Experimental results

- Ni (Fm-3m, fcc): Poisson's ratio (experimental) 0.29
- Co2SiO4 (isotropic aggregate average, 700 K): Poisson's ratio (experimental) 0.316
- Tm (298 K): Poisson's ratio (experimental) 0.213
- Cu (cold drawn): Poisson's ratio (experimental) 0.364
- CoO (Fm-3m, rock salt, Hill average from single-crystal constants, 300 K): Poisson's ratio (experimental) 0.328
- Ge (p-type, along [111], 298 K): Poisson's ratio (experimental) 0.155
- Ag0.43Pb18Sb1.2Te20 (polycrystal, hot-pressed): Poisson's ratio (experimental) 0.28
- UO2 (polycrystal, cubic, polycrystal average from single-crystal data, 293 K): Poisson's ratio (experimental) 0.319